Measured properties

formula & method & diffusion coefficient [cm²/s] \\
\hline
Al47Ni18Fe35 (bcc, ternary interdiffusion, main coefficient, Fe as solvent, solvent-fixed frame, for Al, 1277 K) & experiment & 4.4e-11 \\
Fe (Armco iron, gas carburized, for C, 1223 K) & experiment & 1.18e-07 \\
MgO (for O, 1073 K) & experiment & 8e-22 \\
KBr (for Br2, 873 K) & experiment & 0.000264 \\
CuI (γ, for Ag, 645 K) & experiment & 5.5e-06 \\
CdS (approximate value, for Yb, 1233 K) & experiment & 1.3e-09 \\
Si (for In, 1429 K) & experiment & 2e-13 \\
Fe0.88Zn0.12 (Im-3m, α, chemical interdiffusion coefficient, for Zn, 1169 K) & experiment & 3.36e-10 \\
GaAs (approximate, for C, 1098 K) & experiment & 1.04e-16 \\
PbSe (film, epitaxial film, atomic hydrogen, for H, 294 K) & experiment & 4.2e-14 \\
Co1.11Fe1.89O4 (spinel, self-diffusion, for Co, 1403 K) & experiment & 5e-11 \\
Cu2Te (for Ag, 603 K) & experiment & 3.6e-07 \\
Fe (γ, for C, 1373 K) & experiment & 6.3e-07 \\
Al (for Cu, 873 K) & experiment & 5.3e-09 \\
Si (6.3e+19 carriers per cm³, n-type doped, for P, 1525 K) & experiment & 9.2e-12 \\
Si (p-type, doped with 8e19 cm-3 B, for Co, 973 K) & experiment & 2.3e-06 \\
Al (interdiffusion, 0.5 at.% Si initially, for Si, 873 K) & experiment & 9.3e-09 \\
SiO2 (amorphous, vitreous silica, for Ca, 1273 K) & experiment & 2e-08 \\
Ag0.9856Sn0.0144 (polycrystal, for Ag, 989 K) & experiment & 9.9e-11 \\
Fe0.1Ni0.9 (self-diffusion (tracer) coefficient in homogeneous alloy, for Ni, 1473 K) & experiment & 1.6e-10 \\
Fe0.54Al0.46 (for H, 298 K) & experiment & 3.62e-06 \\
CdTe (fast component of two-part profile, Hg pressure 2 atm, for Hg, 673 K) & experiment & 2.05e-13 \\
Pu (polycrystal, δ, for Au, 713 K) & experiment & 2.37e-10 \\
Al0.47Ni0.18Fe0.35 (bcc, main ternary interdiffusion coefficient, Fe solvent-fixed frame, for Al, 1277 K) & experiment & 4.4e-11 \\
V17.5Zr19.5Ti63 (ternary interdiffusion, main coefficient, Ti as solvent, solvent-fixed frame, for V, 1073 K) & experiment & 2.9e-10 \\
(Ca0.9Sr0.1)3Co4O9 (ceramic, tracer D*, oxygen nonstoichiometric (O9+delta), for O, 877 K) & experiment & 1.1e-10 \\
Ge (effective value, includes a few percent dislocation enhancement, for Ga, 986 K) & experiment & 1.77e-15 \\
GaAs (for Zn, 1073 K) & experiment & 6e-14 \\
Cu (interdiffusion, 28.0 at.% Zn initially, for Zn, 1053 K) & experiment & 9.3e-10 \\
Ti (β, approximate value, for Al, 1198 K) & experiment & 2e-09 \\
Cu (for Zn, 1153 K) & experiment & 5.6e-10 \\
Pd0.36Au0.42Ag0.22 (partial (direct) coefficient in ternary alloy, Ag as dependent component, for Au, 898 K) & experiment & 4.3e-14 \\